Experimental results

As measured, Mg(NH4)2(SO4)2(H2O)6 (boussingaultite, given as specific gravity) is found to have a density of 1.7 g/cm³.

Na2CO3(H2O)10 (monoclinic, approximate value, 298 K) was studied experimentally, and its density equals 1.5 g/cm³.

As measured, Pb2Cl2CO3 (phosgenite, printed as specific gravity) is found to have a density of 6.2 g/cm³.

As measured, PbO2 (tetragonal) is found to have a density of 9.4 g/cm³.

EuB6 (X-ray density, nominal MB6) was studied experimentally, and its density equals 4.9 g/cm³.

As measured, BaSO4 (powder, barite, X-ray (calculated from cell) density) is found to have a density of 4.5 g/cm³.

Th2S3 (orthorhombic) was studied experimentally, and its density equals 7.9 g/cm³.

As measured, Bi0.95Dy0.05FeO3 (ceramic, rhombohedral perovskite, X-ray density, minor impurity phases in sample, 298 K) is found to have a density of 8.4 g/cm³.